Experimental results

- NaBr (Fm-3m, rocksalt): unit cell (experimental) a = 5.936 Å
- HoB6 (cubic, CsCl type): unit cell (experimental) a = 4.096 Å
- Ba(ClO4)2(H2O)3: unit cell (experimental) a = 7.29 Å, c = 9.66 Å
- PbTe (Fm-3m, rock-salt): unit cell (experimental) a = 6.439 Å
- MgCo2O4 (Fd-3m, H1_1 (spinel type)): unit cell (experimental) a = 8.13 Å
- K2Mg(SO4)2(H2O)6 (picromerite): unit cell (experimental) a = 9.064 Å, b = 12.256 Å, c = 6.113 Å
- Co2CuO4 (cubic): unit cell (experimental) a = 8.055 Å
- V6Ga7 (I-43m, Cu5Zn8 type): unit cell (experimental) a = 9.17 Å
- MoFe2Si2 (T1, orthorhombic): unit cell (experimental) a = 4.94 Å, b = 12.88 Å, c = 15.41 Å
- Co3W3C (Fd-3m, E9_3): unit cell (experimental) a = 11.01 Å
- ZnNa3P3O10(H2O)12: unit cell (experimental) a = 15.03 Å, b = 9.241 Å, c = 14.7 Å
- CrVO3 (R-3c, corundum, 298 K): unit cell (experimental) a = 4.986 Å, c = 13.762 Å
- Cu1.75Fe0.05S ((FCC)1, 353 K): unit cell (experimental) a = 5.586 Å
- Cd(MnO4)2(H2O)6 (powder): unit cell (experimental) a = 8.04 Å, b = 13.91 Å, c = 5.34 Å
- Tm2Co7B3 (P6/mmm, 298 K): unit cell (experimental) a = 5.002 Å
- Ti2GaN (P63/mmc): unit cell (experimental) a = 3 Å, c = 13.3 Å